Cu was studied experimentally, and its thermal conductivity equals 3.66 W/(cm K).